Experimental results

Measurements on Zr0.9Sc0.2O2.1 (10 mol% Sc2O3, for O) yield an activation energy of ionic conduction of 62 kJ/mol.